Reported measurements

- MgF2 (at 488 nm, along c): refractive index (measured) 1.394